compound & method & superconducting temperature [K] \\
\hline
Tl2Ba2Ca2Cu3O10 (ceramic, Tl-2223, magnetic onset in 2.5 mT, contains other minor phases) & experiment & 124 \\
Y0.8Ca0.2Ba2Cu4O8 (polycrystal, 1-2-4, onset, nominal composition, O2-HIP at 980 C, only 1.3% superconducting volume fraction) & experiment & 90 \\
Rh5P4 & experiment & 1.22 \\
TaNb2HfZrTi (Im-3m, polycrystal, bcc, spark-plasma-sintered, minor Fe-based impurity phases) & experiment & 7.83 \\
Bi2Sr2CuO6 (film, underdoped, hole doping about 0.06-0.07, broad transition (±5.6 K)) & experiment & 8.9 \\
Pb (polycrystal, transition midpoint, EPT-76 scale) & experiment & 7.2001 \\
YBa2(Cu0.92Fe0.08)3O7 (zero resistance) & experiment & 34 \\
Pb1.2Mo6Se8 (Chevrel phase) & experiment & 3.9 \\
YC2 (I4/mmm, CaC2 type, body-centered tetragonal) & experiment & 3.75 \\
BaFe1.85Co0.15As2 & experiment & 25 \\
NbN (Fm-3m, film, NaCl type, maximum, 200 nm (100)-oriented film on MgO, N content optimised) & experiment & 16.2 \\
HfNbTaTiZr (Im-3m, bcc) & experiment & 6 \\
LaIrP (I41md) & experiment & 5.3 \\
Ta (bcc) & experiment & 4.48 \\
Bi2Sr2CaCu2O8 (Bi2212, carrier overdoped, Pb-free) & experiment & 71 \\
HgBa2Ca3Cu4O10 & experiment & 126 \\
Pb0.98Gd0.02Mo6S8 (polycrystal, Chevrel, nominal composition) & experiment & 14.1 \\
YBa2Cu4O8 (Y-124, approximate, typical value) & experiment & 80 \\
La3In (maximum reported value) & experiment & 10.4 \\
Zr (approximate value, pure crystalline) & experiment & 0.6 \\
YBa2Cu3O7 (approximate) & experiment & 90 \\
Ge0.72Nb3.28 (Pm-3n, A15) & experiment & 5.5 \\
YBa2Cu3O6.91 & experiment & 92 \\
Re0.56Nb0.11Zr0.11Hf0.11Ti0.11 (P63/mmc, hcp, onset) & experiment & 4.3 \\